[experimental] BaTiO3 (ceramic, 95.4% dense): piezoelectric coefficient d33 = 375 pC/N
[experimental] AgGaGe5Se12: piezoelectric coefficient d33 = 16 pC/N
[experimental] BaTiO3 (ceramic, 4 mol% LiF sintering aid, approximate): piezoelectric coefficient d33 = 270 pC/N
[experimental] Bi3.7469Nd0.2498Ti2.99V0.01O12 (ceramic, ordinarily fired, poled): piezoelectric coefficient d33 = 18.5 pC/N
[experimental] InN (P63mc, film, wurtzite, possibly underestimates true magnitude): piezoelectric coefficient d33 = 3.9 pC/N
[experimental] K0.4753Na0.4903Ag0.0194Bi0.015Nb0.9312Sb0.0388Zr0.03O3 (ceramic, <001> textured, 97.6% orientation degree, along [001]): piezoelectric coefficient d33 = 550 pC/N
[experimental] PbZr0.45Ti0.55O3 (film, oriented film on substrate, along [111]): piezoelectric coefficient d33 = 50 pC/N
[experimental] Bi0.85La0.15FeO3 (pseudocubic): piezoelectric coefficient d33 = 27.7 pC/N
[experimental] Ba0.95Ca0.05Ti0.95Sn0.05O3 (ceramic, mixed orthorhombic and tetragonal): piezoelectric coefficient d33 = 302 pC/N
[experimental] Pb(Zn0.3333Nb0.6667)0.91Ti0.09O3 (R3m, rhombohedral perovskite, along [001]): piezoelectric coefficient d33 = 2200 pC/N
[experimental] BaTiO3 (ceramic, spark plasma sintered, approximate): piezoelectric coefficient d33 = 410 pC/N
[experimental] Pb0.85Ca0.09Sr0.06Ti0.94Fe0.06O3 (ceramic, poled at 6 kV/mm): piezoelectric coefficient d33 = 106 pC/N
[experimental] BaTiO3 (ceramic, mean of five specimens, poled at 123 C and cooled in field, 298 K): piezoelectric coefficient d33 = 120 pC/N
[experimental] AlN (P63mc, wurtzite): piezoelectric coefficient d33 = 6.5 pC/N
[experimental] K0.48Na0.52NbO3 (ceramic, conventional solid-state preparation, maximum over composition): piezoelectric coefficient d33 = 160 pC/N
[experimental] Na0.792K0.008Ba0.2Nb0.8Ti0.2O3 (ceramic): piezoelectric coefficient d33 = 38 pC/N
[experimental] Bi0.74Pb0.26Fe0.7Zn0.02Ti0.28O3 (ceramic, perovskite, fine-grained, poled): piezoelectric coefficient d33 = 28 pC/N
[experimental] Pb0.98La0.02(Zr0.65Ti0.35)0.995O3: piezoelectric coefficient d33 = 150 pC/N
[experimental] Bi0.45Na0.45Ba0.1TiO3 (1 at% MnO2 doped): piezoelectric coefficient d33 = 287 pC/N
[experimental] K0.4608Na0.4904Li0.0288Bi0.02Nb0.96Zr0.04O3 (ceramic): piezoelectric coefficient d33 = 252 pC/N
[experimental] Ba0.95Ca0.05Ti0.92Zr0.08O3 (ceramic): piezoelectric coefficient d33 = 365 pC/N
[experimental] Pb0.94Sr0.05La0.01(Zr0.50Ti0.50)O3 (ceramic, perovskite, poled, 97-98% dense): piezoelectric coefficient d33 = 393 pC/N
[experimental] Na0.4324Bi0.4324Ba0.0552Sr0.08TiO3 (ceramic, perovskite, poled ceramic, 298 K): piezoelectric coefficient d33 = 113 pC/N
[experimental] BaTiO3 (direct sensitivity along most sensitive axis): piezoelectric coefficient d33 = 140 pC/N